Measurements on K2H(SO4)(IO3) (monoclinic, unique axis c, gamma 93 deg) yield a unit cell of a = 13.94 Å, b = 7.41 Å, c = 7.25 Å.
By experiment, one obtains for EuTa4O11 (tetragonal) a unit cell of a = 52.6 Å, c = 7.75 Å.
By experiment, one obtains for Te (A8) a unit cell of a = 4.45 Å, c = 5.91 Å.
Measurements on HoMn2 (Fd-3m, C15 cubic Laves) yield a unit cell of a = 7.52 Å.
By experiment, one obtains for Ni6AlTa (P63/mmc, polycrystal, hexagonal D0_24, phase within multiphase Ni-Al-Ta alloy, composition near nominal) a unit cell of a = 5.09 Å.
By experiment, one obtains for Ne (Fm-3m, fcc, solid, below -243.59 C) a unit cell of a = 4.46 Å.
By experiment, one obtains for NdFeNi4 a unit cell of a = 4.98 Å, c = 4.02 Å.
Measurements on KCu(CN)2 (monoclinic) yield a unit cell of a = 7.57 Å, b = 7.82 Å, c = 7.45 Å.
By experiment, one obtains for Ba8Ir0.2Ge43.2 (clathrate type I, subcell, half of supercell a, 298 K) a unit cell of a = 10.74 Å.
By experiment, one obtains for SrC2O4(H2O)2 (I4/m, powder, weddellite) a unit cell of a = 12.82 Å, c = 7.54 Å.
By experiment, one obtains for ZnYb2S4 (olivine type, along a) a unit cell of a = 13.26 Å.
By experiment, one obtains for Cu0.854Zn0.146 (Fm-3m, fcc) a unit cell of a = 3.65 Å.
Measurements on Ba3ZnRu2O9 (P63/mmc, powder, 6H perovskite, 5 K) yield a unit cell of a = 5.75 Å, c = 14.13 Å.
By experiment, one obtains for SrTiO3 (Pm-3m, powder, cubic perovskite) a unit cell of a = 3.9 Å.
Measurements on NaAl(OH)2CO3 (dawsonite) yield a unit cell of a = 6.76 Å, b = 5.58 Å, c = 10.43 Å.
Measurements on Na2SeO4 (thenardite type) yield a unit cell of a = 6.1 Å, b = 10.17 Å, c = 12.56 Å.
By experiment, one obtains for EuMg5 (P63/mmc, powder) a unit cell of a = 10.41 Å, c = 10.76 Å.
By experiment, one obtains for Cs2SiF6 (Fm-3m, K2PtCl6 type (J1_1)) a unit cell of a = 8.89 Å.
By experiment, one obtains for NiSeO4 (powder, NiSO4 type, 408 K) a unit cell of a = 5.4 Å, b = 8.1 Å, c = 6.39 Å.
Measurements on Ba(VO2)(PO4) yield a unit cell of a = 5.62 Å, b = 10.06 Å, c = 8.73 Å.
Measurements on Cu2CdGeSe4 (orthorhombic) yield a unit cell of a = 8.09 Å, b = 6.88 Å.
Measurements on Cr3B4 (orthorhombic, Ta3B4 type) yield a unit cell of a = 2.98 Å, b = 13.02 Å, c = 2.95 Å.
Measurements on ZrTe2 (P-3m1, CdI2 type) yield a unit cell of a = 3.94 Å.
By experiment, one obtains for Cu2CdGeS4 (orthorhombic) a unit cell of a = 7.69 Å.
By experiment, one obtains for TaSe2 (P63mc, 4H(c)) a unit cell of a = 3.44 Å, c = 25.53 Å.
Measurements on U2PdPt (Fd-3m, NaTl type) yield a unit cell of a = 6.65 Å.
Measurements on LaCrO3 (powder) yield a unit cell of a = 5.52 Å, b = 5.48 Å, c = 7.76 Å.
Measurements on Fe23Y6H22 (Fm-3m, Mn23Th6 type) yield a unit cell of a = 12.47 Å.
Measurements on CsSm(SO4)2 (monoclinic, B2 setting, unique axis c) yield a unit cell of a = 9.39 Å, b = 7.76 Å, c = 5.4 Å.
Measurements on RuSb2 (loellingite, 298 K) yield a unit cell of c = 3.17 Å.
By experiment, one obtains for BaMnSnS4 (orthorhombic) a unit cell of c = 12.98 Å.
Measurements on BaSnF4 (powder) yield a unit cell of c = 11.48 Å.